{"formula": "Ti (P63/mmc, hcp, 573 K)", "source": "lab-measured", "elastic constant C11 [GPa]": 146.8}
{"formula": "NiAl (Pm-3m, B2, 1173 K)", "source": "lab-measured", "elastic constant C11 [GPa]": 184}
{"formula": "Zn (P63/mmc, hcp, 298 K)", "source": "lab-measured", "elastic constant C11 [GPa]": 163}
{"formula": "Mg (P63/mmc, hcp, 160 K)", "source": "lab-measured", "elastic constant C11 [GPa]": 61.89}
{"formula": "ZrB2 (P6/mmm, hexagonal)", "source": "lab-measured", "elastic constant C11 [GPa]": 568}
{"formula": "K0.47Na0.53NbO3 (constant field, poled along pseudocubic [001])", "source": "lab-measured", "elastic constant C11 [GPa]": 222}
{"formula": "Co (P63/mmc, hcp, 298 K)", "source": "lab-measured", "elastic constant C11 [GPa]": 307.1}
{"formula": "Al2O3 (sapphire)", "source": "lab-measured", "elastic constant C11 [GPa]": 497}
{"formula": "Mo (Im-3m, bcc (A2))", "source": "lab-measured", "elastic constant C11 [GPa]": 469}
{"formula": "NaCl (cubic, 298 K)", "source": "lab-measured", "elastic constant C11 [GPa]": 49}
{"formula": "Cr (Im-3m, bcc)", "source": "lab-measured", "elastic constant C11 [GPa]": 348}
{"formula": "Pd (293 K)", "source": "lab-measured", "elastic constant C11 [GPa]": 222.13}
{"formula": "Ag0.97Sn0.03", "source": "lab-measured", "elastic constant C11 [GPa]": 121}
{"formula": "Mo (Im-3m, bcc, adiabatic, 300 K)", "source": "lab-measured", "elastic constant C11 [GPa]": 441}
{"formula": "KBr", "source": "lab-measured", "elastic constant C11 [GPa]": 33}
{"formula": "Mg2Sn", "source": "lab-measured", "elastic constant C11 [GPa]": 82}
{"formula": "Au (Fm-3m, fcc, adiabatic, 298 K)", "source": "lab-measured", "elastic constant C11 [GPa]": 192.9}
{"formula": "YbAgGe (P-62m, hexagonal, zero field, 4.2 K)", "source": "lab-measured", "elastic constant C11 [GPa]": 61.8}
{"formula": "C (Fd-3m, diamond, 13C isotope (99.2%))", "source": "lab-measured", "elastic constant C11 [GPa]": 1079.2}
{"formula": "Sr8Ga16Ge30 (298 K)", "source": "lab-measured", "elastic constant C11 [GPa]": 100}
{"formula": "Ni (300 K)", "source": "lab-measured", "elastic constant C11 [GPa]": 245}
{"formula": "Al (Fm-3m, fcc)", "source": "lab-measured", "elastic constant C11 [GPa]": 108}
{"formula": "(ZrO2)0.8448(Y2O3)0.1552 (cubic, 973 K)", "source": "lab-measured", "elastic constant C11 [GPa]": 360.2}
{"formula": "TiO2 (tetragonal)", "source": "lab-measured", "elastic constant C11 [GPa]": 271.4}
{"formula": "NaCl (adiabatic)", "source": "lab-measured", "elastic constant C11 [GPa]": 46.8}
{"formula": "Mg2Ge (Fm-3m)", "source": "lab-measured", "elastic constant C11 [GPa]": 117.9}
{"formula": "Cu0.72Zn0.28 (28% Zn)", "source": "lab-measured", "elastic constant C11 [GPa]": 147}
{"formula": "CaCO3 (R-3c, calcite, 298 K)", "source": "lab-measured", "elastic constant C11 [GPa]": 137.4}
{"formula": "Ta (adiabatic, 298 K)", "source": "lab-measured", "elastic constant C11 [GPa]": 261}
{"formula": "ZnS (P63mc, wurtzite (2H), 298 K)", "source": "lab-measured", "elastic constant C11 [GPa]": 124}
{"formula": "KI (adiabatic)", "source": "lab-measured", "elastic constant C11 [GPa]": 26.7}
{"formula": "Li (cubic, 298 K)", "source": "lab-measured", "elastic constant C11 [GPa]": 13.5}